Experimental results

By experiment, one obtains for Si (pure) a static permittivity of 12.
Measurements on Mg4Nb2O9 (ceramic, corundum structure, at microwave frequencies) yield a static permittivity of 11.
By experiment, one obtains for TiO2 (film, sputtered) a static permittivity of 41.
By experiment, one obtains for Ca0.7La0.15Nd0.15Ti0.7Ga0.15Al0.15O3 (at microwave frequency) a static permittivity of 45.
By experiment, one obtains for Ba2NaNb5O15 (along b) a static permittivity of 228.
By experiment, one obtains for La5GaTi3O15 (ceramic, at 3.09 GHz) a static permittivity of 35.
By experiment, one obtains for SrSO4 (celestite, at radio frequency, along a) a static permittivity of 7.6.
By experiment, one obtains for BaTiO3 (film, very fine-grained film, not ferroelectric, 298 K) a static permittivity of 200.
Measurements on Ba0.5Sr1.5FeVO6 (298 K) yield a static permittivity of 251.
By experiment, one obtains for KAlSi3O8 (adularia, at 0.25 to 1 m wavelength, along b) a static permittivity of 5.5.
Measurements on Al2O3 (film, about 12 nm ALD film grown at 250 C on NO2-TMA functionalised graphene) yield a static permittivity of 7.5.
Measurements on Ca0.7Y0.3Ti0.7Al0.3O3 (ceramic, at microwave frequency) yield a static permittivity of 38.
Measurements on S (at 0.1 to 1 MHz, along a, 296 K) yield a static permittivity of 3.8.
Measurements on Ca12Al14O33 (amorphous, film, 298 K) yield a static permittivity of 12.
Measurements on Si3N4 (ceramic, pressureless sintered, typical value) yield a static permittivity of 7.9.
By experiment, one obtains for Ba3.9Nd9.4Ti18O54 (ceramic, at microwave frequency, conventionally sintered) a static permittivity of 73.
Measurements on CuCl (constant stress (unclamped)) yield a static permittivity of 10.
By experiment, one obtains for MgNb2O6 (ceramic, at microwave frequency) a static permittivity of 21.
Measurements on Cd0.9Zn0.1Te yield a static permittivity of 11.
By experiment, one obtains for BiFeO3 (at 1 MHz, 298 K) a static permittivity of 30.
By experiment, one obtains for Ge (Fd-3m, diamond, clamped, 298 K) a static permittivity of 16.
By experiment, one obtains for LiNbO3 (constant strain, in the basal plane) a static permittivity of 44.
Measurements on CaY0.5Nb0.5O3 (ceramic, microwave frequency) yield a static permittivity of 31.
By experiment, one obtains for NH4H2PO4 (tetragonal (-42m), in the basal plane) a static permittivity of 56.
Measurements on Ba0.5Bi0.25Na0.25TiO3 (ceramic, tetragonal perovskite, at 1 MHz, over 90% dense, 298 K) yield a static permittivity of 390.
Measurements on CuCl (F-43m, zincblende) yield a static permittivity of 6.3.
By experiment, one obtains for SiO2 (quartz, along c) a static permittivity of 4.7.
Measurements on Bi2ZnB2O7 (Pba2, orthorhombic, component eps11, constant stress, 298 K) yield a static permittivity of 37.
Measurements on Al2O3 (nominal value) yield a static permittivity of 8.8.
By experiment, one obtains for GaAs (F-43m, zincblende, 300 K) a static permittivity of 13.
By experiment, one obtains for Ba3MgTa2O9 (ceramic, perovskite, at 10.5 GHz, 1 mol% Mn added) a static permittivity of 25.
Measurements on NdGaO3 (orthorhombic, microwave frequencies) yield a static permittivity of 23.